Reported measurements

In the laboratory, ZnSnP2 (staggered gaps, with GaAs, GaAs's edge is higher) shows a size of the valence band offset of 0.13 eV.